Values from experiment

composition, source, Néel temperature [K]
"TiFe2O4 (Fd-3m, spinel)", lab-measured, 120
"FeTe (T (tetragonal), 2D thin layers)", lab-measured, 70
"Au2MnAl (Fm-3m, L2_1, lower transition, Curie temperature 233 K)", lab-measured, 64
MnO (face-centered cubic), lab-measured, 118
"EuFe1.9Co0.1As2 (I4/mmm, polycrystal, BaAl4 type, ordering of Eu2+ moments)", lab-measured, 14.8
Fe0.99O, lab-measured, 196
"FeCl2 (R-3m, CdCl2 type, approximate)", lab-measured, 24
"GdBa2Cu3O6.14 (powder, Gd ordering)", lab-measured, 2.27
"Fe2O3 (R-3c, hematite, bulk, approximate; weak ferromagnet between Morin and Néel temperatures)", lab-measured, 950
"Fe2O3 (hematite, synthetic)", lab-measured, 943
CsMnBr3 (P63/mmc), lab-measured, 8.42
K2CoF4, lab-measured, 108
"Pr3Pd20Ge6 (Fm-3m, Cr23C6 type, Pr on 4a site, zero field, for Pr)", lab-measured, 0.077
"FeOOH (γ (lepidocrocite), well crystallized bulk, approximate)", lab-measured, 73
"Mn3Pt (Pm-3m, Cu3Au type, atomically ordered)", lab-measured, 485
Dy (nonconical helix below this), lab-measured, 179
KCuF3 (approximate), lab-measured, 40
"ZnNMn3 (cubic, first-order transition to paramagnetic)", lab-measured, 183
"Cr3Se4 (monoclinic, distorted NiAs type)", lab-measured, 80
CaFe3O5 (ceramic), lab-measured, 286
USb (varies with specimen stoichiometry), lab-measured, 246
"GdCu2In (Fm-3m, L2_1 (Heusler))", lab-measured, 12
Dy (antiferromagnetic to paramagnetic; ferromagnetic below 85 K), lab-measured, 178.5
NaV2O4 (calcium ferrite type), lab-measured, 140